Reported measurements

Researchers measured MnBr2 and found that its heat of fusion is 33 kJ/mol.

Researchers measured TaCl5 and found that its heat of fusion is 42 kJ/mol.

Researchers measured Mg (P63/mmc, hcp) and found that its heat of fusion is 8.5 kJ/mol.

When K is measured, the heat of fusion is 2.4 kJ/mol.

Researchers measured LiOH and found that its heat of fusion is 21 kJ/mol.

Researchers measured Al2O3 (R-3c, α (corundum)) and found that its heat of fusion is 109 kJ/mol.

Researchers measured Mg (P63/mmc, hcp) and found that its heat of fusion is 8.9 kJ/mol.

Researchers measured PbBr2 and found that its heat of fusion is 16 kJ/mol.

When Ne (solid) is measured, the heat of fusion is 0.33 kJ/mol.

Researchers measured B2O3 and found that its heat of fusion is 24 kJ/mol.

Researchers measured FeSi (P213) and found that its heat of fusion is 70 kJ/mol.

When FeCl3(H2O)6 (congruent melting) is measured, the heat of fusion is 50 kJ/mol.